Experimental results

formula & method & microindentation hardness [GPa] \\
\hline
VN & experiment & 15.23 \\
ZnSe (F-43m, zincblende) & experiment & 1.35 \\